Experimental results

Q: What melting point has been measured for FeCl3?
A: 303 °C.

Q: What melting point has been measured for PbS (Fm-3m, galena)?
A: 1135 °C.

Q: What melting point has been measured for MnS (approximate)?
A: 1620 °C.

Task: give the experimental result for Cd3P2.
Answer: melting point 740 °C

Q: What melting point has been measured for Sr(OH)2?
A: 460 °C.

Q: What melting point has been measured for GeF2 (approximate)?
A: 110 °C.

Q: What melting point has been measured for InF3?
A: 1150 °C.

Task: give the experimental result for GdPo.
Answer: melting point 1675 °C

Q: What melting point has been measured for HgS (black, cubic)?
A: 820 °C.

Q: What melting point has been measured for BaCl2 (Fm-3m, CaF2 type)?
A: 962 °C.

Q: What melting point has been measured for GaNbCl8 (incongruent)?
A: 126 °C.

Task: give the experimental result for Rb3Bi.
Answer: melting point 640 °C

Task: give the experimental result for NOCl (solid).
Answer: melting point -61.5 °C

Task: give the experimental result for H2SO4(H2O)2.
Answer: melting point -39.48 °C

Task: give the experimental result for K2Se3.
Answer: melting point 380 °C

Q: What melting point has been measured for Bi12SiO20 (sillenite)?
A: 895 °C.

Q: What melting point has been measured for Ba2B2O5 (congruent)?
A: 1150 °C.

Task: give the experimental result for Ga2O3 (C2/m, β, approximate).
Answer: melting point 1820 °C

Task: give the experimental result for F2O (solid).
Answer: melting point -223.9 °C

Q: What melting point has been measured for ZnBr2?
A: 392 °C.

Q: What melting point has been measured for BaSi2O5 (orthorhombic)?
A: 1420 °C.

Task: give the experimental result for MoO3 (nonstoichiometric compound).
Answer: melting point 795 °C

Q: What melting point has been measured for Co0.503Al0.497 (Pm-3m, B2)?
A: 1640 °C.

Task: give the experimental result for IrHf.
Answer: melting point 2440 °C